When ZnS (for Se, 1343 K) is measured, the diffusion coefficient is 5e-13 cm²/s.
When Pb (starting concentration 1.9 at% Mg, for Mg, 493 K) is measured, the diffusion coefficient is 1.2e-10 cm²/s.
Researchers measured Si (for Ni, 1173 K) and found that its diffusion coefficient is 1.91e-05 cm²/s.
When Fe (α, dilute solid solution, for H, 1073 K) is measured, the diffusion coefficient is 0.00021 cm²/s.
Researchers measured CoO (chemical diffusion coefficient, Li-doped x=0.00513, in air, for Co, 1373 K) and found that its diffusion coefficient is 8e-07 cm²/s.
Researchers measured Cu (for Zn, 878 K) and found that its diffusion coefficient is 1.6e-12 cm²/s.
Researchers measured Si (for Sb, 1373 K) and found that its diffusion coefficient is 2.5e-14 cm²/s.
When LiCoO2 (for Li) is measured, the diffusion coefficient is 5e-09 cm²/s.
Researchers measured Ge (for In, 1073 K) and found that its diffusion coefficient is 2e-13 cm²/s.
When Zn (P63/mmc, hcp, for Zn, in the basal plane, 554 K) is measured, the diffusion coefficient is 1.29e-10 cm²/s.
Researchers measured AgCl (for Cu, 511 K) and found that its diffusion coefficient is 2.4e-07 cm²/s.
When Al43Ni8.5Fe48.5 (bcc, ternary interdiffusion, main coefficient, Fe as solvent, solvent-fixed frame, for Ni, 1277 K) is measured, the diffusion coefficient is 2.5e-11 cm²/s.
Researchers measured Fe (2.2 at% C, for C, 1463 K) and found that its diffusion coefficient is 1.88e-06 cm²/s.
Researchers measured AgI (for Li, 653 K) and found that its diffusion coefficient is 2.3e-05 cm²/s.
When Al (for Cu, 773 K) is measured, the diffusion coefficient is 4.8e-10 cm²/s.
Researchers measured Ti0.9217Mo0.0783 (bcc, impurity diffusion, for Zr, 1373 K) and found that its diffusion coefficient is 2.55e-09 cm²/s.
Researchers measured Ti0.9836Ni0.0164 (Im-3m, β, for Ti, 1184.15 K) and found that its diffusion coefficient is 9.88e-10 cm²/s.
Researchers measured Ti0.9711Mo0.0289 (bcc, impurity diffusion, for Zr, 1473 K) and found that its diffusion coefficient is 1.54e-08 cm²/s.
Researchers measured Si (annealed in HCl, for Si, 1173 K) and found that its diffusion coefficient is 1e-18 cm²/s.
Researchers measured Ag0.655Cu0.345I (interdiffusion, for Cu, 573 K) and found that its diffusion coefficient is 1.3e-05 cm²/s.
When Fe2O3 (for Rn, 600 K) is measured, the diffusion coefficient is 5e-15 cm²/s.
When Cu0.5Ni0.5 (intrinsic coefficient, in a concentration gradient, for Cu, 1273 K) is measured, the diffusion coefficient is 9e-11 cm²/s.
When GaAs (surface diffusivity at high Zn surface concentration, concentration-dependent, open-tube doped-oxide source, for Zn, 873 K) is measured, the diffusion coefficient is 1.6e-12 cm²/s.
Researchers measured Si (for Ga, 1433 K) and found that its diffusion coefficient is 1.6e-12 cm²/s.
Researchers measured Ta (polycrystal, read from a graph, for Ni, 2053 K) and found that its diffusion coefficient is 1.1e-09 cm²/s.
When Fe (Fm-3m, austenite, 1.11 wt% C in austenite, for C, 1273 K) is measured, the diffusion coefficient is 6.2e-07 cm²/s.
When CdTe (interdiffusion, metal saturated, extrapolated to pure compound, for Hg, 823 K) is measured, the diffusion coefficient is 8e-13 cm²/s.
When Cu (for Ag, 1173 K) is measured, the diffusion coefficient is 1.3e-09 cm²/s.
When Fe (for S, 1273 K) is measured, the diffusion coefficient is 6e-10 cm²/s.
When CdSe (interdiffusion, metal saturated, extrapolated to pure compound, for Hg, 723 K) is measured, the diffusion coefficient is 6e-13 cm²/s.
Researchers measured Cu2O (tracer self-diffusion, oxygen pressure 0.01 cm Hg, for Cu, 1173 K) and found that its diffusion coefficient is 7.7e-09 cm²/s.
Researchers measured U (polycrystal, β, for Fe, 974 K) and found that its diffusion coefficient is 8.71e-09 cm²/s.